[experimental] FeS2 (Pnnm, marcasite): density = 4.9 g/cm³
[experimental] Se (α, monoclinic): density = 4.5 g/cm³
[experimental] Na2Co(B3P2O11(OH))(H2O)0.67 (hexagonal, calculated from X-ray cell): density = 2.8 g/cm³
[experimental] Cd(OH)2 (given as specific gravity): density = 4.8 g/cm³
[experimental] MoBr2 (290.65 K): density = 4.9 g/cm³
[experimental] FeLa2S4 (monoclinic superstructure, X-ray density): density = 5 g/cm³
[experimental] U(BO3)2 (C2/c, calculated from X-ray cell): density = 5.1 g/cm³
[experimental] Mg3Si2O5(OH)4 (serpentine, specific gravity of mineral): density = 2.5 g/cm³
[experimental] Na2MgAlF7 (weberite, specific gravity of mineral): density = 3 g/cm³
[experimental] PaF5 (tetragonal): density = 6.3 g/cm³
[experimental] Ca3Fe2Si3O12 (andradite garnet, given as specific gravity): density = 3.9 g/cm³
[experimental] RbHg(CN)2Cl(H2O) (Cmcm): density = 3.4 g/cm³
[experimental] TaIr3 (approximate): density = 21 g/cm³
[experimental] Mg(OH)2 (P-3m1, brucite, given as specific gravity): density = 2.4 g/cm³
[experimental] RuS2 (laurite, 298 K): density = 6.3 g/cm³
[experimental] U2O5 (X-ray density): density = 8.3 g/cm³
[experimental] Rb (given as specific gravity): density = 1.5 g/cm³
[experimental] Sb2O3 (pigment, from specific gravity): density = 5.8 g/cm³
[experimental] K3Na(SO4)2 (glaserite): density = 2.7 g/cm³
[experimental] GeO2 (hexagonal, quartz structure): density = 4.2 g/cm³
[experimental] Sm4GaSbS9 (orthorhombic, X-ray density): density = 5.3 g/cm³
[experimental] CaCl2(H2O)6 (P-31m, trigonal): density = 1.7 g/cm³
[experimental] SrMnF6 (R-3m, powder, BaGeF6 type): density = 4.4 g/cm³
[experimental] Cu (Fm-3m, fcc, 293 K): density = 8.9 g/cm³
[experimental] Hg (rhombic): density = 14 g/cm³
[experimental] Cd (hexagonal, mean of pycnometric values): density = 8.6 g/cm³
[experimental] UB4 (tetragonal): density = 9.3 g/cm³
[experimental] CsAl(SO4)2(H2O)12 (293 K): density = 2 g/cm³
[experimental] Cs7In3NbAs5 (triclinic, calculated from unit cell): density = 4.6 g/cm³
[experimental] PbFCl (matlockite, specific gravity): density = 7.1 g/cm³
[experimental] Mn3(PO4)2(OH)2(H2O)4 (P21, bermanite, X-ray density from cell): density = 2.9 g/cm³
[experimental] H2SeO4 (orthorhombic): density = 2.9 g/cm³